{"formula": "Cu7.6Ag0.4GeSe5.1Te0.9 (trigonal)", "source": "measured", "unit cell": "a = 7.37 Å, c = 18.06 Å"}
{"formula": "Al2Ni4B2O10", "source": "measured", "unit cell": "a = 9.2 Å, b = 12.2 Å, c = 2.99 Å"}
{"formula": "CoNiVO4 (Fd-3m, spinel)", "source": "measured", "unit cell": "a = 8.36 Å"}
{"formula": "KFeSi3O8 (Fe-microcline, 298 K)", "source": "measured", "unit cell": "a = 8.68 Å, b = 13.1 Å, c = 7.34 Å"}
{"formula": "Hg3S2I2 (orthorhombic)", "source": "measured", "unit cell": "b = 18.77 Å"}
{"formula": "ErFeO3 (orthorhombic, Pbnm setting)", "source": "measured", "unit cell": "a = 5.27 Å, b = 5.58 Å, c = 7.59 Å"}
{"formula": "La1.6Sr0.2Sm0.2CuO4 (powder, tetragonal)", "source": "measured", "unit cell": "a = 3.77 Å, c = 13.19 Å"}
{"formula": "Cs3Co(NO2)6 (J2_1 or related cubic structure)", "source": "measured", "unit cell": "a = 11.17 Å"}
{"formula": "Na3Sr3GaSb4 (hexagonal)", "source": "measured", "unit cell": "a = 10.16 Å, c = 7.91 Å"}
{"formula": "(VO)2(P2O7) (orthorhombic)", "source": "measured", "unit cell": "a = 7.74 Å, b = 9.59 Å, c = 16.59 Å"}
{"formula": "Mg3Cd (P63/mmc, Ni3Sn type)", "source": "measured", "unit cell": "a = 6.27 Å"}
{"formula": "Cd4SiSe6 (α, monoclinic)", "source": "measured", "unit cell": "c = 12.82 Å"}
{"formula": "MgB2 (polycrystal, hexagonal)", "source": "measured", "unit cell": "a = 3.09 Å, c = 3.53 Å"}
{"formula": "Mn1.5Fe0.5PO4(OH) (triploidite)", "source": "measured", "unit cell": "a = 12.37 Å, b = 13.28 Å, c = 9.94 Å"}
{"formula": "Pb2Cu2(SO4)(SeO3)(OH)4 (munakataite)", "source": "measured", "unit cell": "a = 9.77 Å"}
{"formula": "CuTmSe2 (P-3, trigonal)", "source": "measured", "unit cell": "a = 4.03 Å, c = 6.44 Å"}